Laboratory data

compound & method & melting point [°C] \\
\hline
Ca12Al14O33 (cubic, incongruent, in dry atmosphere) & experiment & 1370 \\
Gd3Sc2Ga3O12 (garnet, Nd-doped laser crystal) & experiment & 1800 \\
SbF3 (approximate value) & experiment & 292 \\
LaC2 & experiment & 2360 \\
Al(PO3)3 (tetragonal, approximate) & experiment & 1520 \\
Sr (β) & experiment & 777 \\
KOH & experiment & 405 \\
Sn3As2 & experiment & 596 \\
S2Cl2 & experiment & -77 \\
As4O6 (monoclinic) & experiment & 314 \\
Cu2ZnSnS4 (incongruent) & experiment & 982 \\
LiBH4 (approximate) & experiment & 280 \\
Ca3Al10O18 & experiment & 1740 \\
PSCl3 & experiment & -36 \\
CaMgSi2O6 & experiment & 1390 \\
BaF2 & experiment & 1390 \\
CoCl2 & experiment & 721 \\
HOTeF5 & experiment & 39 \\
InSb (F-43m, zincblende) & experiment & 525 \\
Mg2TiO4 (cubic) & experiment & 1730 \\
Na3ZrF7 & experiment & 840 \\
Rb0.69Pb3.68Bi11.31Se21 (monoclinic, congruent) & experiment & 680 \\
BaSi2O5 (incongruent) & experiment & 1420 \\
PuCl3 & experiment & 780 \\